formula, source, monoclinic angle β [°]
Ca2Mg5Si8O22(OH)2 (tremolite), experimental, 104.6
Ba2Zn(PO3)6, experimental, 97.83